Laboratory data

CdTe (5.5e+13 carriers per cm³, cubic, 1 to 10^5 Hz) by measurement -> static permittivity 11
Ba2La3Ti3NbO15 (ceramic, at 5.85 GHz) by measurement -> static permittivity 42.8
BaTiO3 (ceramic, approximate, undoped, coarse-grained, average grain size above 20 um, 298 K) by measurement -> static permittivity 1500
KNbO3 (perovskite, orthorhombic mm2, along b) by measurement -> static permittivity 1200
NdGaO3 (at 18.5 GHz, in the basal plane, 297 K) by measurement -> static permittivity 21.9
NaCl (100 Hz to 25 GHz, 298 K) by measurement -> static permittivity 5.9
SiO2 (quartz, crystalline, 300 K) by measurement -> static permittivity 4.6
Ba4(Nd0.85Bi0.15)9.333Ti18O54 (ceramic, microwave frequency) by measurement -> static permittivity 88.9
Pb0.525Ca0.475Fe0.5083Nb0.475W0.0167O3 (ceramic, at microwave (GHz) frequency) by measurement -> static permittivity 112.2
Ba(Zr0.2Ti0.8)O3 (ceramic, spark plasma sintered at 1100 C, annealed at 1300 C) by measurement -> static permittivity 1204
Al2O3 (R-3c, sapphire, in the basal plane) by measurement -> static permittivity 9.34
NH4H2PO4 (constant stress, along c) by measurement -> static permittivity 15.3
MgTiO3 (microwave circulator material) by measurement -> static permittivity 16
CuCl (F-43m, zincblende, at 10^9-10^10 Hz) by measurement -> static permittivity 7.7
Se (amorphous, at 100 Hz-10 GHz, 298 K) by measurement -> static permittivity 6
CaCO3 (calcite, in the basal plane) by measurement -> static permittivity 8.49
Ba2Sr3Nb4O15 (ceramic, at microwave frequencies) by measurement -> static permittivity 51
Sr1.6Ca0.4TiO4 (ceramic, at microwave frequency) by measurement -> static permittivity 39
TlBr (at 1 kHz to 10 MHz, 298 K) by measurement -> static permittivity 30.3
Al2O3 (ceramic, 99.9% Al2O3, at 10 GHz, 573 K) by measurement -> static permittivity 9.9
TeO2 (P41212, paratellurite, clamped, along a) by measurement -> static permittivity 22.7
BeO (ceramic, 48-62 Hz, technical ceramic, 293 K) by measurement -> static permittivity 7
Ca0.8Sm0.1333TiO3 (ceramic, at microwave (GHz) frequency) by measurement -> static permittivity 119.3
KH2PO4 (constant strain, along c) by measurement -> static permittivity 21
GaN (hexagonal, 298 K) by measurement -> static permittivity 9.5
BaTiO3 (film, at 1 kHz, 0.50 um sol-gel film on BaPbO3 ceramic) by measurement -> static permittivity 280
Al2O3 (at 100 Hz to 8 GHz, along c, 298 K) by measurement -> static permittivity 11.54
Ca(Fe0.5Nb0.5)O3 (ceramic, at 8.2 GHz) by measurement -> static permittivity 36.8
Ga2O3 by measurement -> static permittivity 11
CuGaS2 (along a) by measurement -> static permittivity 9.3
ZnS by measurement -> static permittivity 8.2
Al2O3 (R-3c, corundum (α), at 8.5 GHz, along c) by measurement -> static permittivity 11.58